Laboratory data

When ZrN0.99 (Fm-3m, B1 (NaCl)) is measured, the unit cell is a = 4.57 Å.
Researchers measured TlYSe2 (monoclinic) and found that its unit cell is a = 7.27 Å, b = 16.34 Å, c = 4.23 Å.
Researchers measured MgO (cubic) and found that its unit cell is a = 4.21 Å.
When AlB10 (orthorhombic) is measured, the unit cell is a = 8.88 Å, b = 9.1 Å, c = 5.69 Å.
When GdMo6S8 (R-3, rhombohedral, hexagonal axes) is measured, the unit cell is a = 9.1 Å, c = 11.35 Å.
When Cs2LiLuCl6 (P63/mmc, 6L) is measured, the unit cell is a = 7.39 Å, c = 18.21 Å.
Researchers measured CuEr5Pb3Se11 (orthorhombic) and found that its unit cell is a = 4.07 Å.
When NbN (Fm-3m, δ, cubic) is measured, the unit cell is a = 4.39 Å.
Researchers measured B (tetragonal boron-I, compact crystals) and found that its unit cell is a = 8.77 Å, c = 5.09 Å.
When KFeBP2O8(H2O)3 (hexagonal) is measured, the unit cell is a = 9.51 Å, c = 15.95 Å.
Researchers measured Ba(Mn0.5Ta0.5)O3 (perovskite) and found that its unit cell is a = 4.08 Å.
When CuInGeS4 (tetragonal) is measured, the unit cell is a = 5.54 Å.